Experimental results

Ta (cubic, from single-crystal elastic constants, 293 K) | lab-measured | bulk modulus 194.3 GPa
Fe0.95O (wustite, adiabatic) | lab-measured | bulk modulus 153 GPa
Ir | lab-measured | bulk modulus 357 GPa
LiH (7Li isotope, adiabatic, 298 K) | lab-measured | bulk modulus 32.35 GPa
BaF2 (polycrystal, cubic, isotropic average from single-crystal data, 293 K) | lab-measured | bulk modulus 57 GPa
Co (Fm-3m, fcc) | lab-measured | bulk modulus 187 GPa
Mg2SiO4 (polycrystal, orthorhombic, 293 K) | lab-measured | bulk modulus 128 GPa
Pt (measurement temperature between 1 and 300 K) | lab-measured | bulk modulus 278 GPa